Q: What static permittivity has been measured for SiO2 (amorphous, fused quartz, static field, 298 K)?
A: 3.8.

Task: give the experimental result for KBr (film, evaporated film, at 100 Hz after aging in vacuum).
Answer: static permittivity 4.96

Q: What static permittivity has been measured for ZnS (F-43m, sphalerite)?
A: 8.54.

Q: What static permittivity has been measured for ZnO (P63mc, wurtzite, in the basal plane, 298 K)?
A: 7.4.

Q: What static permittivity has been measured for PbTiO3 (298 K)?
A: 210.

Q: What static permittivity has been measured for Y2O3 (film, anodic oxide film)?
A: 12.

Q: What static permittivity has been measured for AlN (extrapolated from 1-8 THz indices, in the basal plane, 298 K)?
A: 7.84.

Q: What static permittivity has been measured for LiTaO3 (in the basal plane)?
A: 52.

Task: give the experimental result for Cu3Nb2O8 (ceramic, at microwave frequency).
Answer: static permittivity 11.2

Q: What static permittivity has been measured for CdS (P63mc, wurtzite, average over directions, 300 K)?
A: 9.83.

Q: What static permittivity has been measured for Sr0.105K0.425Bi0.455TiO3 (ceramic, 298 K)?
A: 1000.

Task: give the experimental result for Si (low-frequency limit).
Answer: static permittivity 12